Ta3Si has no bandgap: it is a metal.

Eg(Mn4Si7) = 0.6 eV.